Measured properties

composition & method & bond length [Å] \\
\hline
InPO4(H2O)2 (four shorter bonds of six, for In-O) & experiment & 2.12 \\
Sr(OH)2(H2O)8 (Sr to water oxygen, for Sr-O) & experiment & 2.6 \\
Mn5(SiO4)2(OH)2 (P21/c, alleghanyite, shortest Si-O distance, for Si-O) & experiment & 1.622 \\
(ClS)2N(MoCl5(NSCl)) (P21/c, Cl(3), cis to N in anion, for Mo-Cl) & experiment & 2.366 \\